Reported measurements

| composition | magnetic order, lab-measured |
|---|---|
| U(Ni0.5Cu0.5)2Ge2 (I4/mmm, ThCr2Si2 type) | antiferromagnetic |
| HoNiGe2 (Cmcm, CeNiSi2 type) | antiferromagnetic |
| BaFe2O4 | antiferromagnetic |
| Nd0.45Sr0.55MnO3 (A-type, not charge-ordered) | antiferromagnetic |